Values from experiment

## Mg2Si (Fm-3m, fluorite)
Experimental results
melting point: 1070 °C